Values from experiment

composition	bond length (experimental) [Å]
ScBi (Fm-3m, NaCl type, for Sc-Bi)	2.97